Laboratory data

Q: What defect level below the conduction band has been measured for SiC (P63mc, 6H, donor, k2 site, for N)?
A: 145 meV.

Q: What defect level below the conduction band has been measured for ZnS (donor, for Al)?
A: 180 meV.

Task: give the experimental result for GaP (donor, for Se).
Answer: defect level below the conduction band 102.6 meV

Task: give the experimental result for Al0.7Ga0.3As (donor, apparent ionisation energy, LPE, for Sn).
Answer: defect level below the conduction band 101 meV